CaTiOSiO4 (at 589 nm, least principal value) | lab-measured | refractive index 1.901
SiO2 (quartz, terahertz range, 0.29-6 THz, in the basal plane) | lab-measured | refractive index 2.1
Y3Al5O12 (Ia-3d, garnet) | lab-measured | refractive index 1.816
(NH4)2H2P2O7 (at 589 nm, α, orthorhombic, greatest principal value) | lab-measured | refractive index 1.521
CuIO3(OH) (Pnma, at 589 nm, salesite, least principal value) | lab-measured | refractive index 1.786
Ca3Ti2O7 (at 589 nm, least principal value) | lab-measured | refractive index 2.16
(NH4)2CrO4 (at 589 nm, greatest principal value) | lab-measured | refractive index 1.787
Al2O3 (at 4300 nm, sapphire, in the basal plane) | lab-measured | refractive index 1.6637
NaNO2 (at 589 nm, middle principal value) | lab-measured | refractive index 1.411
CaZn(SiO3)2 (at 589 nm, least principal value) | lab-measured | refractive index 1.68
Al2O3 (at 500 nm, sapphire, undoped, wavelength approximate) | lab-measured | refractive index 1.77
PbTe (infrared, over 3.5-40 um) | lab-measured | refractive index 5.5
Y3Fe5O12 (film, garnet) | lab-measured | refractive index 2.3
AlN (at 1550 nm, 300 K) | lab-measured | refractive index 2.11
Mg2P2O7 (at 589 nm, monoclinic, greatest principal value) | lab-measured | refractive index 1.615
Na5Al3F14 (film, chiolite, evaporated film) | lab-measured | refractive index 1.35
Al3(PO4)2(OH)3(H2O)5 (wavellite, yellow light, middle principal value) | lab-measured | refractive index 1.526
CaMgSiO4 (at 589 nm, monticellite, single value for birefringent crystal) | lab-measured | refractive index 1.64
Al2O3 (film, antireflection coating) | lab-measured | refractive index 1.7
CoSeO4(H2O)6 (at 589 nm, monoclinic, greatest principal value) | lab-measured | refractive index 1.5227
SiO2 (amorphous, at 3333 nm, fused silica) | lab-measured | refractive index 1.42
GeO2 (tetragonal, least principal value) | lab-measured | refractive index 1.96
GeS2 (amorphous, at 1064 nm) | lab-measured | refractive index 2.0675
Ca2FeAlSiO7 (P-421m, at 589 nm, iron gehlenite, along c) | lab-measured | refractive index 1.723